composition, source, spontaneous polarisation [μC/cm²]
"NH4V(SO4)2(H2O)12 (about 2 K below Curie point, 114 K)", experimental, 1
"BaTiO3 (at the Curie point, 393 K)", experimental, 18
"LuFeO3 (P63cm, film, hexagonal, on Pt(111)/Al2O3(001), 298 K)", experimental, 6.5
"MnWO4 (approximate maximum, spin-spiral AF2 phase (7.6-12.7 K), zero magnetic field, along b)", experimental, 0.005
Pb(Fe0.5Ta0.5)O3 (120 K), experimental, 28
KH2AsO4 (along [001]), experimental, 5
Cd2Nb2O7 (near the Curie point), experimental, 5
"PbZr0.6Ti0.4O3 (film, perovskite, saturation polarisation, sputtered film)", experimental, 26
"Ag0.938Li0.062NbO3 (rhombohedral, saturation value, component along pseudocubic non-polar axis, approximate, along [001])", experimental, 24
Ca3CoMnO6 (R-3c), experimental, 0.009
"(NH4)2BeF4 (improper ferroelectric phase, 158 K)", experimental, 0.2
"DyMnO3 (approximate, zero magnetic field, spin-cycloidal state, along c, 2 K)", experimental, 0.06